Measured properties

Pb0.92La0.08(Zr0.65Ti0.35)0.98O3 (film, r13, (111)-oriented film on SrTiO3) | lab-measured | Pockels coefficient -9 pm/V
BaTiO3 (tetragonal, r13, clamped, flux-grown, 293 K) | lab-measured | Pockels coefficient 8 pm/V
GaAs (infrared) | lab-measured | Pockels coefficient 1.43 pm/V
Ba2NaNb5O15 (at 633 nm, r33, unclamped) | lab-measured | Pockels coefficient 48 pm/V
GaAs (F-43m, zincblende, r41, magnitude, approximate) | lab-measured | Pockels coefficient 1.4 pm/V
GaAs (at 900 nm, r41) | lab-measured | Pockels coefficient 1.2 pm/V
LiTaO3 (at 633 nm, r42, unclamped) | lab-measured | Pockels coefficient 22 pm/V
Ca2Nb2O7 | lab-measured | Pockels coefficient 25 pm/V
KH2PO4 (r41, 298 K) | lab-measured | Pockels coefficient 8.6 pm/V
LiTaO3 (at 633 nm, r51, unclamped) | lab-measured | Pockels coefficient 20 pm/V
LiNbO3 (at 632.8 nm, r33, clamped, congruent Li/Nb=0.972) | lab-measured | Pockels coefficient 31.2 pm/V
NH4H2PO4 (r63, unclamped) | lab-measured | Pockels coefficient -8.5 pm/V
ZnTe (at 616 nm, cubic, point group -43m, r41) | lab-measured | Pockels coefficient 4.27 pm/V
LiNbO3 (at 633 nm, r13, unclamped, 10.7% MgO-doped) | lab-measured | Pockels coefficient 11.2 pm/V
LiTaO3 (r51 = r42, clamped) | lab-measured | Pockels coefficient 20 pm/V
SiO2 (quartz, r11, unclamped, 409-605 nm) | lab-measured | Pockels coefficient -0.47 pm/V
Ba0.8Na0.4Nb2O6 (at 633 nm, r33, unclamped) | lab-measured | Pockels coefficient 62 pm/V
Sr0.75Ba0.25Nb2O6 (at 633 nm, 4mm, effective rc, clamped) | lab-measured | Pockels coefficient 1066 pm/V
(Sr0.75Ba0.25)Nb2O6 (effective r_c = (n3/n1)^3 r33 - r13, unclamped) | lab-measured | Pockels coefficient 1400 pm/V
GaAs (F-43m, at 3390 nm, zincblende, r41) | lab-measured | Pockels coefficient 1.5 pm/V
CdS (at 633 nm, r51, unclamped) | lab-measured | Pockels coefficient 1.6 pm/V
KH2PO4 (r63, unclamped, 546-633 nm) | lab-measured | Pockels coefficient -10.5 pm/V
LiNbO3 (r22 = -r12 = -r61) | lab-measured | Pockels coefficient 6 pm/V
BaTiO3 (at 633 nm, tetragonal, r13, high frequency (clamped)) | lab-measured | Pockels coefficient 8 pm/V